Experimental results

Experiment gives CaFe0.7Mg0.3(SiO3)2 (at 589 nm, ferrosalite (monoclinic pyroxene), middle principal value) a refractive index of 1.719. Experiments find that Fe2O3 (film, at 550 nm, sputtered film) has a refractive index of 3.